- Ga2MnNi (martensite): magnetic order (lab-measured) ferromagnetic
- FeBO3 (canted sublattices, weak ferromagnet): magnetic order (lab-measured) antiferromagnetic